Experimental results

Si3Al3O3N5 (ceramic, β'-sialon, 156 N load, hot pressed 1800 °C, 2% 15R phase) by measurement -> Vickers hardness 13 GPa
TaB2 by measurement -> Vickers hardness 21 GPa
BN (polycrystal, cubic, nanotwinned bulk, asymptotic high-load value) by measurement -> Vickers hardness 108 GPa
TiC (Fm-3m, (001) face, rocksalt, along [100], 298 K) by measurement -> Vickers hardness 26 GPa
Sn by measurement -> Vickers hardness 0.05 GPa
Ti2AlC (MAX phase, hexagonal) by measurement -> Vickers hardness 5.5 GPa
SiC (ceramic, commercial armour ceramic, density 3.15 g/cm3) by measurement -> Vickers hardness 26 GPa
YbAl0.99Fe0.01B4 (298 K) by measurement -> Vickers hardness 17 GPa
Al13Fe4 (λ, 298 K) by measurement -> Vickers hardness 11 GPa
Al6Si2O13 (ceramic, mullite, 1273 K) by measurement -> Vickers hardness 10 GPa
Al2O3 by measurement -> Vickers hardness 21 GPa
U by measurement -> Vickers hardness 2 GPa